Experiments find that InP (listed as (light) hole mobility, 298 K) has a hole mobility of 150 cm²/(V s).

Experiments find that Cu2In4Te7 (F-43m, 7.3e+15 carriers per cm³, sphalerite, Hall, 300 K) has a hole mobility of 0.27 cm²/(V s).